Reported measurements

TiN (film, from (200) reflection, sputtered at -60 V bias, strained film) | experimental | unit cell a = 4.251 Å
Pb2Cu2(SO4)(SeO3)(OH)4 (munakataite) | experimental | unit cell a = 9.802 Å
Mg2Zn11 (Mg2Cu6Al5 type) | experimental | unit cell a = 8.55 Å
Ca2Ce3(CO3)5F3 (roentgenite) | experimental | unit cell a = 7.13 Å
CaAl2Si2O8(H2O)4 (gismondite, monoclinic) | experimental | unit cell a = 10.02 Å, b = 10.62 Å, c = 9.84 Å
Nd2S3 (α) | experimental | unit cell c = 4.029 Å
Pb2Sb2O7 (orthorhombic) | experimental | unit cell a = 7.835 Å, b = 7.484 Å, c = 10.428 Å
K3Cu8S6 (monoclinic) | experimental | unit cell b = 3.82 Å, c = 9.87 Å
Ti (Im-3m, bcc, 1155.65 K) | experimental | unit cell a = 3.31 Å
Na2(H2O)4BeSi4O10 (nabesite) | experimental | unit cell a = 9.722 Å, b = 10.142 Å, c = 12.03 Å
Ba5Pb2Sn3S13 (orthorhombic) | experimental | unit cell a = 12.208 Å, b = 23.499 Å, c = 8.838 Å
ZnO2 (Pa-3, pyrite type) | experimental | unit cell a = 4.871 Å